Q: What unit cell has been measured for SrI2(H2O)6 (J1_3 type)?
A: a = 8.53 Å, c = 4.3 Å.

Q: What unit cell has been measured for NiTe (P63/mmc, powder, NiAs type)?
A: c = 5.365 Å.

Q: What unit cell has been measured for WSi2 (tetragonal)?
A: a = 3.212 Å, c = 7.88 Å.

Task: give the experimental result for LuH3 (hcp).
Answer: unit cell a = 3.57 Å, c = 6.41 Å

Task: give the experimental result for Co3S4 (Fd-3m, linnaeite, spinel type).
Answer: unit cell a = 9.41 Å

Task: give the experimental result for AuMnSb (F-43m, AgAsMg type, stoichiometric, annealed 100 h at 500 C, slow cooled, 298 K).
Answer: unit cell a = 6.373 Å

Task: give the experimental result for V2O3 (R-3c, corundum).
Answer: unit cell a = 4.95 Å, c = 14 Å

Q: What unit cell has been measured for U10Co51Si33 (P63/m)?
A: a = 27.53 Å, c = 3.678 Å.

Task: give the experimental result for Mg0.7Li0.15Sc0.15SiO3 (protopyroxene).
Answer: unit cell a = 9.251 Å, b = 8.773 Å, c = 5.377 Å

Task: give the experimental result for SiO2 (β-tridymite, hexagonal).
Answer: unit cell a = 5.046 Å, c = 8.256 Å

Q: What unit cell has been measured for Tl1.5Pb8As17.5S35 (sartorite, ninefold monoclinic superstructure cell)?
A: a = 37.71 Å, b = 7.898 Å, c = 20.106 Å.

Q: What unit cell has been measured for Ti2AlC?
A: a = 3.056 Å, c = 13.623 Å.

Q: What unit cell has been measured for TaS2 (1T)?
A: a = 3.35 Å, c = 5.9 Å.

Task: give the experimental result for WSi2 (hexagonal CrSi2 type, 300 K).
Answer: unit cell a = 4.614 Å, c = 6.414 Å

Q: What unit cell has been measured for Th (Im-3m, β, bcc (A2), high-temperature phase, stable 1400-1690 C)?
A: a = 4.11 Å.

Task: give the experimental result for AlN (Fm-3m, rock-salt).
Answer: unit cell a = 4.05 Å

Q: What unit cell has been measured for NaNbO3 (perovskite)?
A: a = 3.915 Å.

Q: What unit cell has been measured for Al3Zr (Pm-3m, L1_2, precipitate in Al-Li alloys)?
A: a = 4.05 Å.

Q: What unit cell has been measured for SnS2 (P63mc, C27 polytype)?
A: c = 11.802 Å.

Q: What unit cell has been measured for FeTe2 (marcasite)?
A: a = 5.265 Å, b = 6.265 Å, c = 3.869 Å.

Q: What unit cell has been measured for Pb(ClO3)2(H2O)?
A: a = 8.811 Å, b = 7.744 Å, c = 9.131 Å.

Q: What unit cell has been measured for Li3OBr (Pm-3m, antiperovskite)?
A: a = 4.02 Å.

Q: What unit cell has been measured for HoBa2Cu3O7 (nominal O7)?
A: c = 11.67 Å.

Q: What unit cell has been measured for SrB8O11(OH)4 (strontioborite)?
A: a = 9.909 Å, b = 8.13 Å, c = 7.623 Å.

Q: What unit cell has been measured for LiAg (Pm-3m, β, CsCl type, 298 K)?
A: a = 3.17 Å.

Task: give the experimental result for CuFe2S3 (cubanite).
Answer: unit cell a = 6.45 Å, b = 11.04 Å, c = 6.22 Å

Q: What unit cell has been measured for Ti5O9 (triclinic, 298 K)?
A: a = 5.577 Å.

Task: give the experimental result for KOsO3N (I41/a, scheelite type).
Answer: unit cell a = 5.706 Å, c = 13.094 Å

Q: What unit cell has been measured for Ti2P (Fe2P type)?
A: a = 6.715 Å, c = 3.462 Å.

Task: give the experimental result for Ta3B4 (B4Ta3 type).
Answer: unit cell a = 3.28 Å, c = 3.13 Å

Task: give the experimental result for CaGeO3 (wollastonite type, triclinic).
Answer: unit cell a = 8.12 Å, b = 7.57 Å, c = 7.32 Å

Task: give the experimental result for BaAl4 (body-centred tetragonal).
Answer: unit cell a = 4.54 Å, c = 11.16 Å